Measured properties

In the laboratory, PCl5 (in PCl6- octahedron, P(2)-Cl(1) and P(2)-Cl(2), for P-Cl) shows a bond length of 2.08 Å.